Experimental results

| composition | magnetic order, experimental |
|---|---|
| NiFe2O4 (Fd-3m, spinel) | ferrimagnetic |
| MnSO4 (Cmcm, orthorhombic, helical) | antiferromagnetic |
| PbFe0.5Nb0.5O3 (R3, polycrystal, rhombohedral perovskite, G-type, 4.2 K) | antiferromagnetic |
| CrI3 (bilayer, antiferromagnetic between layers, zero field) | antiferromagnetic |
| CaMn2O4 (orthorhombic) | antiferromagnetic |
| MnSe (NaCl type) | antiferromagnetic |
| NiMn (ordered face-centered tetragonal) | antiferromagnetic |
| CuBrLaNb2O7 (collinear, modulation vector (1/2 0 1/2)) | antiferromagnetic |
| FeBe5 (cubic) | ferromagnetic |
| Fe3O4 (spinel (magnetite)) | ferrimagnetic |
| Dy (low-temperature phase, moments along a axis) | ferromagnetic |
| Eu (complex non-collinear or spin-density-wave order) | antiferromagnetic |
| In0.98Cr0.02N (film, hysteresis seen at 5 and 300 K) | ferromagnetic |
| CrCl3 | antiferromagnetic |
| MnBi (atomically ordered state) | ferromagnetic |
| LaFe11.4Al1.6 (Fm-3c, polycrystal, NaZn13 type) | antiferromagnetic |